## Fe0.751Al0.249 (extrapolated to 0 K)
Experimental results
saturation moment per atom: 1.3 μB